Measurements on SrTiO3 (Pm-3m, cubic perovskite, for Ti-O) yield a bond length of 1.95 Å.
By experiment, one obtains for BaFe12O19 (P63/mmc, magnetoplumbite (M type), tetrahedral Fe (4f1 site) to O_S1, for Fe-O) a bond length of 1.897 Å.
By experiment, one obtains for LaAlO3 (Pm-3m, perovskite, for Al-O) a bond length of 1.89 Å.
Measurements on ICl2SbF6 (Cmce, orthorhombic, for I-Cl) yield a bond length of 2.268 Å.
Measurements on Xe (solid, for Xe-Xe) yield a bond length of 4.336 Å.
Measurements on RuTe2 (Pa-3, pyrite type, for Ru-Te) yield a bond length of 2.66 Å.
By experiment, one obtains for HgIn2S4 (Fd-3m, spinel, for Hg-S) a bond length of 2.59 Å.
Measurements on PdAs2 (Pa-3, pyrite type, for Pd-As) yield a bond length of 2.49 Å.